Reported measurements

compound & method & refractive index \\
\hline
CaMgPO4F (C2/c, at 589 nm, isokite, middle principal value) & experiment & 1.594 \\
Na0.75Ca0.25Al1.25Si2.75O8 (at 589 nm, plagioclase (oligoclase), natural, An25, greatest principal value) & experiment & 1.549 \\